Reported measurements

- UO2 (Fm-3m, fluorite): linear thermal expansion coefficient (lab-measured) 9.1 10⁻⁶/K
- HfScMo2VO12 (Pbcn, orthorhombic, 300 to 780 K): linear thermal expansion coefficient (lab-measured) -2.99 10⁻⁶/K
- Al2O3 (average coefficient, in the basal plane): linear thermal expansion coefficient (lab-measured) 8.3 10⁻⁶/K
- Sm2O3 (293 to 1673 K): linear thermal expansion coefficient (lab-measured) 9.3 10⁻⁶/K
- Al2O3 (ceramic, 99.5% Al2O3): linear thermal expansion coefficient (lab-measured) 8.5 10⁻⁶/K
- MgO (298 to 773 K): linear thermal expansion coefficient (lab-measured) 12.83 10⁻⁶/K
- Ge (cubic, 600 K): linear thermal expansion coefficient (lab-measured) 6.7 10⁻⁶/K
- SiO2 (cristobalite, 293 to 473 K): linear thermal expansion coefficient (lab-measured) 56 10⁻⁶/K
- La0.2Y0.8B6 (approximate, read from figure, 300 to 1200 K): linear thermal expansion coefficient (lab-measured) 6.6 10⁻⁶/K
- P (yellow): linear thermal expansion coefficient (lab-measured) 125 10⁻⁶/K
- Pu (β, 390 to 473 K): linear thermal expansion coefficient (lab-measured) 34.2 10⁻⁶/K
- Bi2V0.95Ti0.05O5.5 (oxygen-deficient (5.5-δ), differential value, 1073 K): linear thermal expansion coefficient (lab-measured) 8.82 10⁻⁶/K
- CaAl4O7 (grossite): linear thermal expansion coefficient (lab-measured) 4.1 10⁻⁶/K
- SiC (ceramic, commercial sintered ceramic): linear thermal expansion coefficient (lab-measured) 3 10⁻⁶/K
- Ga (orthorhombic, along c): linear thermal expansion coefficient (lab-measured) 16 10⁻⁶/K
- ThN (cubic, 291 to 1050 K): linear thermal expansion coefficient (lab-measured) 7.38 10⁻⁶/K